SnSe2 possesses a band gap of approximately 1.0 eV. InSn is a metal (E_g = 0 eV).